Experimental results

SiO2 (amorphous, glass, 1170 K) by measurement -> thermal conductivity 2.57 W/(m K)
ZrB2 (P6/mmm, ceramic, reaction hot-pressed, low porosity and impurities) by measurement -> thermal conductivity 127 W/(m K)
Al2O3 (ceramic, 99.9% purity, 293 K) by measurement -> thermal conductivity 34 W/(m K)
TiO2 (300 K) by measurement -> thermal conductivity 4.8 W/(m K)